Experimental results

formula & method & thermal conductivity [W/(m K)] \\
\hline
Si0.7Ge0.3 (film, heavily doped polycrystalline film, 2-4e20 cm-3) & experiment & 4.8 \\
WSi2 (tetragonal) & experiment & 45 \\
Ti (commercially pure, at 60% of melting temperature) & experiment & 23 \\
La2Zr2O7 (ceramic, pyrochlore, approximate value, 473 K) & experiment & 1.94 \\
Al2O3 (ceramic, engineering ceramic) & experiment & 30 \\
MgAl2O4 (Fd-3m, spinel, approximate, 298 K) & experiment & 24.7 \\
Bi (298 K) & experiment & 8.38 \\
Cr (film, through-thickness, PVD coating) & experiment & 93.9 \\
Y3Al5O12 (garnet, 100 K) & experiment & 46 \\
MgO (Fm-3m, periclase, 311 K) & experiment & 46 \\
CaF2 (crystal 1 of 2, 319 K) & experiment & 9.1 \\
MgO (1200 K) & experiment & 8 \\